By experiment, one obtains for Cs2Hg6Se7 (tetragonal) a density of 7.41 g/cm³.
Measurements on K3Fe(CN)6 (P21/c, monoclinic) yield a density of 1.894 g/cm³.
Measurements on MgO (ceramic, periclase, 298 K) yield a density of 3.57 g/cm³.
Measurements on Na21Mg(SO4)10Cl3 (d'ansite, natural) yield a density of 2.63 g/cm³.